Reported measurements

Task: give the experimental result for SiC (at 416 nm, moissanite, in the basal plane).
Answer: refractive index 2.757

Task: give the experimental result for Ca5(PO4)3F (at 589 nm, fluorapatite, approximate).
Answer: refractive index 1.633

Task: give the experimental result for Al2SiO5 (at 589 nm, sillimanite, least principal value).
Answer: refractive index 1.663

Q: What refractive index has been measured for KH2PO4 (at 579 nm, along c, 293 K)?
A: 1.469.